Reported measurements

- NiCl2 (298 K): formation enthalpy (measured) -305.6 kJ/mol
- MgSO4(H2O)7 (298 K): formation enthalpy (measured) -3383.6 kJ/mol
- Li2U3O10 (298.15 K): formation enthalpy (measured) -4437.4 kJ/mol
- CaMgSi2O6 (diopside, 298 K): formation enthalpy (measured) -3200.6 kJ/mol
- Ni3C (298 K): formation enthalpy (measured) 37.656 kJ/mol
- HI3O8 (298 K): formation enthalpy (measured) -385.8 kJ/mol
- (Hg(CN)2)2MgBr2(H2O)8 (298 K): formation enthalpy (measured) -2500.4 kJ/mol
- Al2O2(OH)2 (diaspore, 298 K): formation enthalpy (measured) -2004.1 kJ/mol
- CaCO3 (limestone (calcite), 298.15 K): formation enthalpy (measured) -1206.9 kJ/mol
- TmBr3 (298.15 K): formation enthalpy (measured) -849 kJ/mol
- Fe2O3 (α, 298 K): formation enthalpy (measured) -825.5 kJ/mol
- Ag7TlSe4 (298 K): formation enthalpy (measured) -183.4 kJ/mol